TiB2 (polycrystal, fibre) | experimental | density 4.48 g/cm³
Cu2Se (P2221, orthorhombic, phase coexisting with AgCuSe in Ag0.4Cu1.6Se crystal, 373 K) | experimental | density 6.904 g/cm³
Ca(Dy0.5Nb0.5)O3 (perovskite-type) | experimental | density 5.478 g/cm³
As2O3 (amorphous) | experimental | density 3.7026 g/cm³
Mg2PO4(OH) (holtedahlite) | experimental | density 2.94 g/cm³
YOF | experimental | density 5.18 g/cm³
H2S (solid at melting point, 187.6 K) | experimental | density 1.12 g/cm³
Na3ZnB5O10 (P21/c, calculated from X-ray cell) | experimental | density 2.668 g/cm³
W0.97Re0.03 (3 wt% Re, undoped) | experimental | density 19.4 g/cm³
TlBr0.42I0.58 (CsCl type) | experimental | density 7.37 g/cm³
K2U2O4(VO4)2(H2O)3 (carnotite) | experimental | density 4.5 g/cm³
Sr3Te(Zn2Ge)Ge2O14 (trigonal) | experimental | density 5.274 g/cm³
Mg2Si2O6 (enstatite (orthopyroxene), printed as specific gravity) | experimental | density 3.2 g/cm³
Gd (hexagonal, 298 K) | experimental | density 7.9 g/cm³
NaBrO3 | experimental | density 3.3 g/cm³
Na8Si46 (Pm-3n, powder, type I clathrate) | experimental | density 2.27 g/cm³
Cu3SbS4 (F-43m, disordered zincblende, high-temperature phase) | experimental | density 4.71 g/cm³
AgCl (given as specific gravity, 273 K) | experimental | density 5.589 g/cm³
K2CrO4 (tarapacaite, 291 K) | experimental | density 2.732 g/cm³
Zr2Al | experimental | density 5.654 g/cm³
MnAlPO4(OH)2(H2O) (eosphorite, pure Mn end-member) | experimental | density 3.05 g/cm³
SiO2 (amorphous) | experimental | density 2.1 g/cm³
WC (ceramic, hot-pressed, W2C second phase present) | experimental | density 15.6 g/cm³
KBr (approximate, 290 K) | experimental | density 2.744 g/cm³